Reported measurements

[measured] CdS (P63mc, wurtzite): bulk modulus = 62.6 GPa
[measured] Au (typical value): bulk modulus = 165 GPa
[measured] Pb0.9895Tl0.0105 (from single-crystal elastic constants, 296 K): bulk modulus = 44.6 GPa
[measured] HfW2O8 (α, softened near order-disorder transition, 430 K): bulk modulus = 48 GPa
[measured] Os (P63/mmc, hcp): bulk modulus = 411 GPa
[measured] CdS (P63mc, greenockite): bulk modulus = 59 GPa
[measured] KCl (from single-crystal elastic constants, 80 K): bulk modulus = 19.3 GPa
[measured] Ag0.976Zn0.024: bulk modulus = 103.2 GPa
[measured] Ce (α): bulk modulus = 29 GPa
[measured] Pu (alpha): bulk modulus = 47 GPa
[measured] CaF2 (derived from measured single-crystal elastic constants): bulk modulus = 86 GPa
[measured] Sn (6-coordinate): bulk modulus = 50.2 GPa